Ba was studied experimentally, and its pressure derivative of the bulk modulus equals 2.1.
As measured, Fe (Im-3m, α (bcc)) is found to have a pressure derivative of the bulk modulus of 5.5.
As measured, FeOOH (Pnma, goethite, linear f-F plot fit, K0 = 125.6 GPa, 298 K) is found to have a pressure derivative of the bulk modulus of 4.07.
As measured, NaCl (Fm-3m, B1, isothermal, 298 K) is found to have a pressure derivative of the bulk modulus of 5.14.
As measured, MgO (isothermal, 298 K) is found to have a pressure derivative of the bulk modulus of 4.35.
As measured, Li2O (Fm-3m, anti-fluorite) is found to have a pressure derivative of the bulk modulus of 3.5.
(Mg0.91Fe0.09)2SiO4 (ringwoodite, isothermal, converted from adiabatic, 298 K) was studied experimentally, and its pressure derivative of the bulk modulus equals 4.1.
As measured, Ge is found to have a pressure derivative of the bulk modulus of 4.7.
As measured, NaF (Fm-3m, NaCl structure, isothermal, dB_T/dP, 298 K) is found to have a pressure derivative of the bulk modulus of 5.25.
RbBr was studied experimentally, and its pressure derivative of the bulk modulus equals 5.4.
As measured, NaCl (Fm-3m, rock salt, isothermal modulus, 300 K) is found to have a pressure derivative of the bulk modulus of 5.28.
As measured, MgO (Fm-3m, periclase, isothermal) is found to have a pressure derivative of the bulk modulus of 4.1.
As measured, TiO2 (P42/mnm, rutile) is found to have a pressure derivative of the bulk modulus of 6.8.
MgO (adiabatic) was studied experimentally, and its pressure derivative of the bulk modulus equals 4.2.
Ge (powder, from equation-of-state fit) was studied experimentally, and its pressure derivative of the bulk modulus equals 4.3.
As measured, Ba (isothermal, 298 K) is found to have a pressure derivative of the bulk modulus of 1.725.